As measured, Gd2Fe14B (8j1 site, for Fe, 85 K) is found to have a hyperfine field of 33.17 T.

As measured, FeNi3 (component of multiphase Ni0.75Fe0.25Si2 sample, for Fe, 298 K) is found to have a hyperfine field of 27.3 T.

Eu3Fe5O12 (garnet, tetrahedral d site, for Fe, 85 K) was studied experimentally, and its hyperfine field equals 46.8 T.

As measured, Y1.5Gd1.5Al0.2Cr0.2Fe4.6O12 (Ia-3d, powder, garnet, tetrahedral (d) site, for Fe, 298 K) is found to have a hyperfine field of 39 T.

As measured, Eu3O4 (Eu(II) site, for Eu, 1.2 K) is found to have a hyperfine field of 30.5 T.

BaFe12O19 (powder, hexaferrite, 4f1 site, for Fe, 300 K) was studied experimentally, and its hyperfine field equals 49 T.

GdNi2 (dilute 111Cd probe, dominant cubic site, for Cd) was studied experimentally, and its hyperfine field equals 7.8 T.

As measured, Li0.61Ti0.29Fe2.07O4 (powder, spinel, tetrahedral A site, for Fe, 77 K) is found to have a hyperfine field of 50.95 T.

As measured, Fe4N (γ', site II (2 N neighbours), cube-face normal parallel to magnetization, for Fe) is found to have a hyperfine field of 21.9 T.

FeO(OH) (akaganeite (beta), sextet S2, approximate, for Fe, 80 K) was studied experimentally, and its hyperfine field equals 44 T.

La2Fe14B (4c site, for Fe, 298 K) was studied experimentally, and its hyperfine field equals 25.8 T.

Fe2O3 (powder, hematite, bulk site, sol-gel powder annealed at 600 C, 48 nm crystallites, for Fe, 298 K) was studied experimentally, and its hyperfine field equals 51.24 T.